Values from experiment

As measured, ZnCr2S4 (Fd-3m, kalininite) is found to have a unit cell of a = 9.974 Å.
As measured, HgGaTe2 (tetragonal) is found to have a unit cell of a = 11.85 Å, c = 6.84 Å.
As measured, TiAl3 (I4/mmm, TiAl3 type, face-centred tetragonal cell) is found to have a unit cell of a = 5.435 Å, c = 8.591 Å.
As measured, CdS (F-43m, film, cubic (zincblende), chemical bath deposited on ITO, annealed in H2 at 400 C) is found to have a unit cell of a = 5.804 Å.
SrFeF5 (SrFeF5 type) was studied experimentally, and its unit cell equals a = 7.062 Å, b = 7.289 Å, c = 14.704 Å.
Au0.98In0.02 (powder, quenched solid solution, annealed powder, 287.6 K) was studied experimentally, and its unit cell equals a = 4.082 Å.
LaVO3 (tetragonal perovskite, 300 K) was studied experimentally, and its unit cell equals a = 5.547 Å, c = 7.851 Å.
(Pb2FeS3)0.58NbS2 (orthorhombic misfit layer, NbS2 sublattice) was studied experimentally, and its unit cell equals a = 3.346 Å.
As measured, YNi2B2C (I4/mmm, 298 K) is found to have a unit cell of a = 3.526 Å.
As measured, Cu26Ge4Fe4S32 (P-43n, germanite) is found to have a unit cell of a = 10.586 Å.
EuGe (CrB type) was studied experimentally, and its unit cell equals c = 4.12 Å.
Ba(Sc0.5Pa0.5)O3 (perovskite, (NH4)3FeF6 structure) was studied experimentally, and its unit cell equals a = 8.549 Å.